Measured properties

formula	refractive index (experimental)
B (polycrystal, at 450 nm, about 1000 ppm impurities, mainly carbon)	3.38
Mo (at 13.5 nm)	0.921
KTiMn2Fe2(PO4)4(OH)3(H2O)15 (at 589 nm, matveevite, greatest principal value)	1.618
Be2Ca(PO4)2 (at 589 nm, middle principal value)	1.601